By experiment, one obtains for MgO (298 K) an elastic constant C44 of 154.9 GPa. By experiment, one obtains for ZnS (cubic) an elastic constant C44 of 43.6 GPa. By experiment, one obtains for C (Fd-3m, diamond, isotopically pure 12C) an elastic constant C44 of 578.3 GPa. By experiment, one obtains for H2O (P63/mmc, ice Ih, isothermal, corrected from adiabatic data, 257 K) an elastic constant C44 of 3.01 GPa. By experiment, one obtains for Ta an elastic constant C44 of 87 GPa. By experiment, one obtains for Fe (Im-3m, α, isothermal, 293 K) an elastic constant C44 of 111.7 GPa. By experiment, one obtains for Al72Pd19.5Mn8.5 (icosahedral quasicrystal) an elastic constant C44 of 69.3 GPa. By experiment, one obtains for NaCl (Fm-3m, halite, 290 K) an elastic constant C44 of 12.75 GPa. Measurements on Cr (Im-3m, bcc, 298 K) yield an elastic constant C44 of 99 GPa. Measurements on Ag0.92In0.08 yield an elastic constant C44 of 45 GPa. Measurements on CaO (600 K) yield an elastic constant C44 of 77.94 GPa. Measurements on KAl0.545Cr0.455(SO4)2(H2O)12 (298 K) yield an elastic constant C44 of 7.8 GPa. By experiment, one obtains for Gd2(MoO4)3 (orthorhombic, point group mm2) an elastic constant C44 of 25.2 GPa. Measurements on RbH2AsO4 yield an elastic constant C44 of 10.4 GPa. By experiment, one obtains for NaCl (Fm-3m, rocksalt, adiabatic, 140 K) an elastic constant C44 of 13.18 GPa. By experiment, one obtains for C (Fd-3m, diamond, 149.3 K) an elastic constant C44 of 578.8 GPa.